Measured properties

Fe0.5Co0.5 (approximate, nearly independent of Co content, for Co) by measurement -> ordered moment 1.8 μB
TmNi2B2C (staggered ordered moment, for Tm, along c) by measurement -> ordered moment 3.4 μB
TbCoSn (for Tb, 4.2 K) by measurement -> ordered moment 4.9 μB
Fe0.66Ni0.34 (disordered invar alloy, for Fe, 77 K) by measurement -> ordered moment 2.4 μB